La (dhcp, 300 K) by measurement -> Young's modulus 36.6 GPa